Reported measurements

| compound | Pockels coefficient [pm/V], measured |
|---|---|
| LiNbO3 (effective linear coefficient r_c) | 17 |
| GaAs (F-43m, at 10600 nm, zincblende, r41) | 1.71 |
| ZnSe (at 10600 nm, cubic (-43m), r41) | 2.2 |
| CdTe (at 23350 nm, r41, unclamped) | 5.47 |
| KNbO3 (at 514 nm, perovskite, r13 (printed as r113), 298 K) | 40 |
| GaAs (F-43m, zincblende, r41, clamped, at 0.9-1.08 um) | 1.2 |
| LiNbO3 (at 630 nm, r22 = -r12, low frequency) | 6.9 |
| Sr0.75Ba0.25Nb2O6 (at 633 nm, tungsten bronze, effective rc = r33-(no/ne)^3 r13, clamped) | 1066 |
| LiNbO3 (trigonal (3m), r13, high frequency) | 8.6 |
| Bi12GeO20 (at 666 nm, r41, unclamped) | 3.32 |
| SiO2 (at 589 nm, quartz, r41 = -r52) | 0.2 |
| LiNbO3 (at 633 nm, trigonal, r33) | 30.8 |
| ZnSe (at 546 nm, stilleite, r41) | 2 |
| LiNbO3 (trigonal, r51, congruent) | 28 |
| GaAs (at 10600 nm, cubic (-43m), r41) | 1.6 |
| CdS (P63mc, at 630 nm, wurtzite, r33, clamped, opposite sign to r13) | 2.4 |
| KH2AsO4 (r63, unclamped) | -10.9 |
| Sr0.25Ba0.75Nb2O6 (at 633 nm, effective rc = r33-(n1/n3)^3 r13, at 15 MHz) | 45 |
| CuCl (r41, clamped, 298 K) | 2.4 |
| Ba2NaNb5O15 (at 633 nm, orthorhombic, r23, low frequency (unclamped)) | 13 |
| HgS (at 3390 nm, trigonal (class 32), r11, clamped) | 4.2 |
| BaTiO3 (r42, clamped, 298 K) | 820 |
| LiTaO3 (at 633 nm, r22, high frequency, clamped) | 1 |
| KH2PO4 (at 546 nm, paraelectric, r63, unclamped, 298 K) | 10.2 |